ZnSe was studied experimentally, and its zone-centre LO phonon equals 31.5 meV.
As measured, ZnSe is found to have a zone-centre LO phonon of 32 meV.
As measured, CdS is found to have a zone-centre LO phonon of 38.2 meV.
As measured, ZnS is found to have a zone-centre LO phonon of 44 meV.
ZnO was studied experimentally, and its zone-centre LO phonon equals 75 meV.
GaAs was studied experimentally, and its zone-centre LO phonon equals 36 meV.
In0.53Ga0.47As (InAs-like mode) was studied experimentally, and its zone-centre LO phonon equals 29 meV.
ZnS (cubic) was studied experimentally, and its zone-centre LO phonon equals 43.2 meV.